compound	density (measured) [g/cm³]
Ca(UO2)(CO3)2(H2O)5 (zellerite, calculated from unit cell)	3.2
TaSe2 (α)	8.6
CdGa2Te4 (defect chalcopyrite)	5.9
NaCaAlF6(H2O) (pachnolite)	3
MgCl2 (298 K)	2.3
HgSO4 (orthorhombic, calculated from X-ray cell)	6.5
As2S3 (orpiment, specific gravity of mineral)	3.5
Li0.5Fe2.5O4 (inverse spinel, 298 K)	4.8